- GdPd2Si (Pnma, Fe3C type): magnetic order (experimental) antiferromagnetic